Values from experiment

[measured] SiC (acceptor, approximate, same for all polytypes, for Al): defect level above the valence band = 200 meV
[measured] GaAs (acceptor, As site, optical binding energy, for C): defect level above the valence band = 26 meV